Researchers measured LiH3(SeO3)2 (optical gap, optical absorption edge, 293 K) and found that its temperature slope of the gap is -2 meV/K.
Researchers measured Bi2Te3 (R-3m, trigonal) and found that its temperature slope of the gap is -0.095 meV/K.